{"formula": "CdTe (below the absorption edge)", "source": "experimental", "refractive index": 2.8}
{"formula": "CaCu(Si2O5)2 (at 589 nm, least principal value)", "source": "experimental", "refractive index": 1.6}
{"formula": "Ca3(VO4)2 (at 589 nm, middle principal value)", "source": "experimental", "refractive index": 1.9}
{"formula": "SiO2 (amorphous, film, at 546.1 nm, thermal oxide, high growth temperature)", "source": "experimental", "refractive index": 1.5}
{"formula": "CoSO4(H2O)7 (P21/c, at 589 nm, bieberite, least principal value)", "source": "experimental", "refractive index": 1.5}
{"formula": "KBe2BO3F2 (R32, at 589.3 nm, in the basal plane)", "source": "experimental", "refractive index": 1.5}
{"formula": "FeTeO3(OH)(H2O) (at 589 nm, sonoraite, biaxial crystal)", "source": "experimental", "refractive index": 2}
{"formula": "Mg3Si2O5(OH)4 (at 589 nm, serpentine, least principal value)", "source": "experimental", "refractive index": 1.6}